Measured properties

Fe3C (cementite) | lab-measured | Knoop hardness 1000 kgf/mm²
HgSe (F-43m, zincblende) | lab-measured | Knoop hardness 23.5 kgf/mm²
SiC ((001) face, α, 100 g load) | lab-measured | Knoop hardness 2520 kgf/mm²
Cd0.96Zn0.04Te (F-43m, zincblende) | lab-measured | Knoop hardness 102 kgf/mm²
Fe3C (Pnma, cementite) | lab-measured | Knoop hardness 1025 kgf/mm²
MnS ((111) face, α, along = long axis of indent, along [0-11], 293 K) | lab-measured | Knoop hardness 140 kgf/mm²
Al2O3 (α, HK-0.1, load 0.1 kgf) | lab-measured | Knoop hardness 2000 kgf/mm²
Fe (Im-3m, (001) face, bcc, along [100]) | lab-measured | Knoop hardness 229 kgf/mm²
TaN (hexagonal) | lab-measured | Knoop hardness 1000 kgf/mm²
ZrN (Fm-3m, NaCl type, 100 g load) | lab-measured | Knoop hardness 1510 kgf/mm²
C (Fd-3m, diamond, average over a range of values) | lab-measured | Knoop hardness 7000 kgf/mm²
SiO2 (100 g load, parallel to optic axis) | lab-measured | Knoop hardness 710 kgf/mm²